By experiment, one obtains for GeS (direct) a temperature slope of the gap of -0.58 meV/K.
Measurements on Si (empirical linear temperature dependence) yield a temperature slope of the gap of -0.28 meV/K.
Measurements on PbS yield a temperature slope of the gap of 0.52 meV/K.
By experiment, one obtains for GaAs (undoped, 300 K) a temperature slope of the gap of -0.5 meV/K.
Measurements on TiO2 (P42/mnm, rutile, indirect edge, above 60 K) yield a temperature slope of the gap of 0.198 meV/K.
By experiment, one obtains for Te3Cl2 (allowed transition, optical absorption) a temperature slope of the gap of -0.931 meV/K.
Measurements on ZnTe (5e+15 carriers per cm³, cubic, shift of absorption edge at absorption coefficient 200 cm-1, undoped p-type, optical absorption, 80 to 370 K) yield a temperature slope of the gap of -0.65 meV/K.
Measurements on Ge (thermal gap) yield a temperature slope of the gap of -0.4 meV/K.
Measurements on CsSnI3 (linear fit around 300 K, 300 K) yield a temperature slope of the gap of 0.35 meV/K.
Measurements on PbSe (approximate, derived from conductivity, thermopower and thermal conductivity of p- and n-type samples, electrical and thermal transport, 400 to 500 K) yield a temperature slope of the gap of 0.4 meV/K.
By experiment, one obtains for PbO (P4/nmm, tetragonal) a temperature slope of the gap of 0.1 meV/K.
Measurements on AlSb (F-43m, zincblende) yield a temperature slope of the gap of -0.35 meV/K.
By experiment, one obtains for InSb a temperature slope of the gap of -0.35 meV/K.
By experiment, one obtains for AlSb (300 K) a temperature slope of the gap of -0.41 meV/K.
Measurements on CdTe yield a temperature slope of the gap of -0.29 meV/K.
Measurements on Hg0.8Cd0.2Te (from intrinsic absorption spectra, optical absorption) yield a temperature slope of the gap of 0.31 meV/K.
Measurements on Ge (300 K) yield a temperature slope of the gap of -0.4 meV/K.
Measurements on PbTe (shift of absorption edge, linear up to about 450 K, optical absorption) yield a temperature slope of the gap of 0.4 meV/K.
Measurements on Pb0.8Sn0.2Te (Fm-3m, NaCl type, 80 to 300 K) yield a temperature slope of the gap of 0.42 meV/K.
Measurements on Si (Fd-3m, diamond, 300 K) yield a temperature slope of the gap of -0.25 meV/K.
By experiment, one obtains for AlAs (indirect gap, X minimum) a temperature slope of the gap of -0.36 meV/K.
By experiment, one obtains for As2Se3 (amorphous, optical gap, approximate, solid below glass transition) a temperature slope of the gap of -0.7 meV/K.
By experiment, one obtains for P (polycrystal, black phosphorus, p-type, shift of absorption edge, optical absorption edge) a temperature slope of the gap of 0.28 meV/K.
By experiment, one obtains for SbSI (paraelectric, direct gap, above the Curie temperature, absorption) a temperature slope of the gap of -0.9 meV/K.
Measurements on Ag2S (α, monoclinic) yield a temperature slope of the gap of -1.2 meV/K.
Measurements on CdSb yield a temperature slope of the gap of -0.54 meV/K.
By experiment, one obtains for In2Te3 (α, Hall effect, 0 to 300 K) a temperature slope of the gap of -0.34 meV/K.
Measurements on HgI2 (from shift of exciton lines, exciton line shift, 20 to 77 K) yield a temperature slope of the gap of -0.26 meV/K.
Measurements on PbS (Fm-3m, cubic) yield a temperature slope of the gap of 0.52 meV/K.
By experiment, one obtains for Sb2Se3 (orthorhombic) a temperature slope of the gap of -0.7 meV/K.
By experiment, one obtains for GaAs (amorphous, optical gap, linear coefficient) a temperature slope of the gap of -0.38 meV/K.
Measurements on SiC yield a temperature slope of the gap of -0.33 meV/K.